Experimental results

compound & method & density [g/cm³] \\
\hline
CuFe2S3 (cubanite) & experiment & 4.026 \\
SiC (whisker, printed as specific gravity) & experiment & 3.2 \\
Ca(NO2)2(H2O)4 (tetragonal, 293 K) & experiment & 1.72 \\
MgBr2 (trigonal) & experiment & 3.72 \\
Ni0.374Zn0.626Fe1.872Al0.128O4 (Fd-3m, ceramic, spinel, X-ray density) & experiment & 5.34 \\
Al2Be3Si6O18 (beryl) & experiment & 2.6 \\
NiSO4(H2O)6 (P41212, retgersite, calculated from X-ray cell) & experiment & 2.075 \\
Xe (solid, 0 K) & experiment & 3.779 \\
Zn(NO3)2(H2O)6 & experiment & 1.92 \\
NaPO3 (amorphous) & experiment & 2.48 \\
Al2O3 (polycrystal, α, commercial fibre, 99 wt% alumina) & experiment & 3.95 \\
InI3(NH3) & experiment & 3.898 \\
Na3P & experiment & 1.74 \\
NiFe2O4 (theoretical (fully dense) density) & experiment & 5.38 \\
Na3AlF6 (cryolite, monoclinic, specific gravity of mineral) & experiment & 2.97 \\
CaB2Si2O8 (Pnma, danburite, from specific gravity) & experiment & 3 \\
AlO(OH) (Pnma, diaspore, from unit cell) & experiment & 3.377 \\
NaCa2Mg4AlSi6Al2O22(OH)2 (pargasite) & experiment & 3.1 \\
P3N5 (amorphous) & experiment & 2.51 \\
ThGe (Fm-3m, NaCl type) & experiment & 9.15 \\
Pb3GeAl10O20 (C2/m, directly measured density) & experiment & 5.3 \\
SiO2 (quartz, from specific gravity) & experiment & 2.6 \\
Hg4GeS6 (low-temperature, monoclinic) & experiment & 6.92 \\
Mn3Al2Ge3O12 (Ia-3d, garnet, experimental density) & experiment & 4.95 \\